Reported measurements

## K4P4O12(H2O)2 (amorphous, 287.65 K)
Experimental results
density: 2.3 g/cm³

## Gd5Si4
Experimental results
density: 7.1 g/cm³

## Be7O2F10
Experimental results
density: 2 g/cm³

## Y3Al5O12 (Ia-3d, garnet)
Experimental results
density: 4.5 g/cm³

## HgS (cinnabar, specific gravity, pure mineral)
Experimental results
density: 8.1 g/cm³

## AsSe0.8 (amorphous)
Experimental results
density: 4.5 g/cm³

## Lu2SiO5 (C2/c, Ce-doped)
Experimental results
density: 7.4 g/cm³

## Cu2S (chalcocite, specific gravity of natural mineral)
Experimental results
density: 5.7 g/cm³

## NaAlAs2O7 (monoclinic, X-ray density)
Experimental results
density: 4 g/cm³

## BaCl2 (298 K)
Experimental results
density: 3.9 g/cm³

## Sn14In10P21.2I8 (tetragonal)
Experimental results
density: 5.5 g/cm³

## Bi12GeO20 (cubic, X-ray density)
Experimental results
density: 9.2 g/cm³

## Al2SiO5 (Pnma, sillimanite, initial density before shock)
Experimental results
density: 3.2 g/cm³

## Fe81.9B12.6Si3.4C1.9Mn0.2 (amorphous, as-quenched metallic glass, 296 K)
Experimental results
density: 7.4 g/cm³

## C (Fd-3m, polycrystal, diamond, CVD diamond, binder-free)
Experimental results
density: 3.5 g/cm³

## CdSe (P63mc, wurtzite)
Experimental results
density: 5.7 g/cm³